Values from experiment

Q: What unit cell has been measured for YbFe5.9Ga6.1 (I4/mmm, ThMn12 type)?
A: a = 8.555 Å, c = 5.048 Å.

Task: give the experimental result for Ir2Si (δ-Ni2Si type).
Answer: unit cell a = 5.284 Å, b = 3.989 Å, c = 7.615 Å

Task: give the experimental result for Ca2MgSi2O7 (P-421m, powder, åkermanite).
Answer: unit cell a = 7.832 Å, c = 5.006 Å

Q: What unit cell has been measured for RuTe2 (Pa-3, pyrite)?
A: a = 6.403 Å.

Task: give the experimental result for Cu1.8S (~C1).
Answer: unit cell a = 5.56 Å

Q: What unit cell has been measured for Tl2Al22O34 (P63/mmc, β-alumina)?
A: a = 5.596 Å, c = 22.912 Å.

Task: give the experimental result for Al2O3 (γ, defect spinel).
Answer: unit cell a = 7.9 Å

Task: give the experimental result for (NH4)6P6O18(NH4Cl)(H2O).
Answer: unit cell a = 6.783 Å, b = 10.101 Å, c = 19.33 Å